Values from experiment

- CsMnF3 (hexagonal): Néel temperature (experimental) 53.5 K
- NiVO3 (ilmenite): Néel temperature (experimental) 153 K
- Mg0.9957Gd0.0043 (approximate value): Néel temperature (experimental) 4 K
- Ce2Ni2Sn: Néel temperature (experimental) 3.8 K